YBaSrCu3O7 (orthorhombic, resistive midpoint, oxygen content nominal) by measurement -> superconducting temperature 82 K